MgCr2O4 (Fd-3m, picrochromite, spinel, 299 K) | measured | density 4.4 g/cm³
Er (P63/mmc, hcp, 298 K) | measured | density 9.1 g/cm³
Cs3Bi | measured | density 5 g/cm³
CuBr (F-43m, sphalerite, shock-synthesized, metastable contracted cell) | measured | density 5.3 g/cm³
Na2Ca(SO4)2(H2O)2 (monoclinic) | measured | density 2.6 g/cm³
Nd2(SO4)3(H2O)5 (C2/c) | measured | density 3.3 g/cm³
TiSi2 (Fddd, C54) | measured | density 4.1 g/cm³
Ac (298 K) | measured | density 10 g/cm³
CsBr (Pm-3m, CsCl type, 293 K) | measured | density 4.4 g/cm³
K2SO4 (Pnma, arcanite) | measured | density 2.7 g/cm³
Cu2S (P63/mmc, hexagonal chalcocite) | measured | density 5.6 g/cm³
Zn (P63/mmc, hcp) | measured | density 7.1 g/cm³
K2MgSi5O12 (β) | measured | density 2.4 g/cm³
K2MoO4 (C2/m, powder, monoclinic) | measured | density 3.1 g/cm³
CsZnLaTe3 (orthorhombic, calculated from X-ray cell, 153 K) | measured | density 5.2 g/cm³
Au | measured | density 19 g/cm³
Mo2S3 | measured | density 5.9 g/cm³
Cr (given as specific gravity) | measured | density 7.1 g/cm³
NaCl (printed as relative density) | measured | density 2.2 g/cm³
FeS2 (pyrite, specific gravity of mineral) | measured | density 5 g/cm³
PtI3 (C2/c) | measured | density 7.4 g/cm³
NaFeTiO4 (Pnma, X-ray density) | measured | density 4.3 g/cm³
Cd (specific gravity relative to water) | measured | density 8.6 g/cm³
MgGa2O4 (Fd-3m, spinel) | measured | density 5.3 g/cm³